Measured properties

Hf (hexagonal) was studied experimentally, and its Debye temperature equals 213 K.
As measured, Gd3Ga5O12 (Ia-3d, garnet, from measured elastic constants, elastic) is found to have a Debye temperature of 512 K.
As measured, NaCl (Fm-3m, rock salt, Hill average from single-crystal constants, elastic, 300 K) is found to have a Debye temperature of 302 K.
Tm (approximate value) was studied experimentally, and its Debye temperature equals 167 K.
As measured, Pb (Fm-3m, fcc, low-temperature value, electronic part subtracted, calorimetric) is found to have a Debye temperature of 102 K.
As measured, Na (Bloch-Grüneisen fit to resistivity, resistivity) is found to have a Debye temperature of 202 K.
As measured, Si (diamond) is found to have a Debye temperature of 625 K.
As measured, Mo0.62Os0.38 (σ, calorimetric) is found to have a Debye temperature of 371 K.
As measured, KCl (elastic, 500 K) is found to have a Debye temperature of 218 K.
Li (from low-temperature heat capacity, calorimetric) was studied experimentally, and its Debye temperature equals 344 K.
As measured, Hg (solid, Debye-function fit to heat capacity data, calorimetric) is found to have a Debye temperature of 97 K.
As measured, Li2Pt3B (P4332, calorimetric) is found to have a Debye temperature of 240 K.